Laboratory data

Measurements on Mg1.84Fe0.16SiO4 (olivine, along [100]) yield a longitudinal speed of sound of 9.89 km/s.
By experiment, one obtains for SiO2 (quartz, along a) a longitudinal speed of sound of 5.7499 km/s.